Reported measurements

When Mn0.85Cu0.15 is measured, the Néel temperature is 368 K.
When NiCl2 is measured, the Néel temperature is 49.5 K.
When EuCd2Sb2 is measured, the Néel temperature is 7.4 K.
Researchers measured PrOFeAs (Fe sublattice, undoped) and found that its Néel temperature is 127 K.
When MnRh2O4 (Fd-3m, spinel) is measured, the Néel temperature is 15 K.
When PuH2 (Fm-3m, CaF2 type) is measured, the Néel temperature is 30 K.
Researchers measured PrBa2Cu2NbO8 (powder, Cu sublattice ordering, for Cu) and found that its Néel temperature is 340 K.
When DySb is measured, the Néel temperature is 9 K.
Researchers measured Mn0.3Fe0.7Ge (P213, B20, helimagnetic ordering) and found that its Néel temperature is 210 K.
Researchers measured Tm (P63/mmc, hcp, paramagnetic to c-axis modulated) and found that its Néel temperature is 57 K.
When FeSiO3 (ferrosilite, orthopyroxene) is measured, the Néel temperature is 37 K.
When CaYCrO4 (Cmce, canted antiferromagnet) is measured, the Néel temperature is 140 K.